Laboratory data

Na2SiO3 (orthorhombic, 293 K) by measurement -> density 2.6 g/cm³
V2GeC (P63/mmc, theoretical density from lattice parameters) by measurement -> density 6.5 g/cm³